Values from experiment

composition	Poisson's ratio (experimental)
As2Se3 (amorphous)	0.3